- Ag2MoO4 (Fd-3m, spinel (H1_1)): density (experimental) 6.179 g/cm³
- Al2O3 (R-3c, corundum, theoretical (fully dense)): density (experimental) 3.99 g/cm³
- AsS (realgar): density (experimental) 3.5 g/cm³
- Na (given as relative density): density (experimental) 0.971 g/cm³
- Cu2Cl(OH)3 (atacamite, printed as specific gravity): density (experimental) 3.8 g/cm³
- CuGaGeS4 (tetragonal, directly measured density): density (experimental) 3.83 g/cm³
- AgBr (face centered cubic): density (experimental) 6.47 g/cm³
- Ga (4 K): density (experimental) 5.985 g/cm³
- Cu3TmTe3 (P-3, trigonal, directly measured, not X-ray): density (experimental) 7.43 g/cm³
- Pb8O2Zn(OH)6(S2O3)4 (redmondite, calculated from X-ray cell): density (experimental) 5.757 g/cm³
- Li: density (experimental) 0.53 g/cm³
- NH4MnF3 (Pm-3m, cubic perovskite, 298 K): density (experimental) 2.829 g/cm³
- Pt (Fm-3m, fcc, X-ray density, 299 K): density (experimental) 21.472 g/cm³
- MnO (500 K): density (experimental) 5.339 g/cm³
- RbAg4I5: density (experimental) 5.38 g/cm³
- TeO2 (tetragonal, 298 K): density (experimental) 5.99 g/cm³
- Mg2Si: density (experimental) 1.95 g/cm³
- Pd14Ag2Te9 (I4/m, lukkulaisvaaraite, calculated from X-ray cell): density (experimental) 9.993 g/cm³
- Pu3U (eta, tetragonal, from X-ray cell): density (experimental) 17.2 g/cm³
- SnBr4 (298 K): density (experimental) 3.7 g/cm³
- Sn (beta, 293 K): density (experimental) 7.3 g/cm³
- Ti2CS (Ti4C2S2 type, theoretical density, 298 K): density (experimental) 4.644 g/cm³
- Al: density (experimental) 2.708 g/cm³
- SiO2 (quartz, unirradiated): density (experimental) 2.6501 g/cm³
- KAlSi3O8 (adularia): density (experimental) 2.5 g/cm³
- LiNbO3 (298 K): density (experimental) 4.64 g/cm³
- Yb (fcc): density (experimental) 7.01 g/cm³
- K4Mn0.25Cd0.75Cl6 (293 K): density (experimental) 2.514 g/cm³
- PdAl (cubic, phase stable above 1128 K): density (experimental) 7.812 g/cm³
- B (rhombohedral): density (experimental) 2.4 g/cm³
- SiO2 (amorphous, fused silica, electrically fused quartz, Type I): density (experimental) 2.203 g/cm³
- Zn (cph): density (experimental) 7.1 g/cm³